{"formula": "Cr (Im-3m, A2 (bcc), enthalpy of sublimation at 298 K, 298 K)", "source": "measured", "cohesive energy [kJ/mol]": 397.5}
{"formula": "Mo (bcc, sublimation enthalpy at 25 C, 298 K)", "source": "measured", "cohesive energy [kJ/mol]": 664.5}
{"formula": "SiO2 (cristobalite)", "source": "measured", "cohesive energy [kJ/mol]": 1845}
{"formula": "Mg(OH)2 (standard enthalpy of atomization)", "source": "measured", "cohesive energy [kJ/mol]": 2007}
{"formula": "Yb (atomization enthalpy at 298 K, not 0 K, 298 K)", "source": "measured", "cohesive energy [kJ/mol]": 155.6}
{"formula": "Nb (enthalpy of atomization from standard state, 298 K)", "source": "measured", "cohesive energy [kJ/mol]": 733}
{"formula": "Ca (fcc, sublimation enthalpy at 298.15 K, 298 K)", "source": "measured", "cohesive energy [kJ/mol]": 179}
{"formula": "Ru (atomization enthalpy at 0 K, 0 K)", "source": "measured", "cohesive energy [kJ/mol]": 650}
{"formula": "ZnO (standard enthalpy of atomisation at 298 K, 298 K)", "source": "measured", "cohesive energy [kJ/mol]": 728.18}
{"formula": "Co (standard enthalpy of atomisation)", "source": "measured", "cohesive energy [kJ/mol]": 427}
{"formula": "Cs (Im-3m, bcc, standard sublimation enthalpy)", "source": "measured", "cohesive energy [kJ/mol]": 79}
{"formula": "Xe (solid, standard enthalpy of sublimation)", "source": "measured", "cohesive energy [kJ/mol]": 16}
{"formula": "P (enthalpy of atomization at room temperature, 298 K)", "source": "measured", "cohesive energy [kJ/mol]": 315}